Laboratory data

Y (hcp, 298 K) by measurement -> resistivity 59 μΩ cm
CrB (orthorhombic) by measurement -> resistivity 64 μΩ cm
Mg (hexagonal, 293 K) by measurement -> resistivity 4.5 μΩ cm
Ni (electrical conductivity) by measurement -> resistivity 6 μΩ cm